Measured properties

compound & method & activation energy of diffusion [kJ/mol] \\
\hline
Mo (chemical diffusion, 0-10 at% Zr, for Zr, 1923 to 2108 K) & experiment & 449 \\
Fe (α, chemical diffusion, 3-12 at% Si, ferromagnetic state, for Si, 673 to 873 K) & experiment & 287 \\